Laboratory data

formula & method & Néel temperature [K] \\
\hline
Rb2Fe2O(AsO4)2 & experiment & 25 \\
GdB4 (P4/mbm, UB4 type) & experiment & 42 \\
U2N2Se (hexagonal) & experiment & 233 \\
GdAg2In (Fm-3m, L2_1 (Heusler)) & experiment & 10 \\
HoCrO3 (lower of two ordering transitions, approximate) & experiment & 12 \\
Nd2Sn2O7 (Fd-3m, pyrochlore) & experiment & 0.9 \\
Ba3NiSb2O9 (P63/mmc, hexagonal BaTiO3 structure, upper of two successive transitions, second at 13.0 K) & experiment & 13.5 \\
Ca1.5Pb0.5MnO4 & experiment & 111 \\